Mn3O4 (spinel) | experimental | Curie-Weiss temperature -564 K
GdN (Fm-3m, rocksalt) | experimental | Curie-Weiss temperature 81 K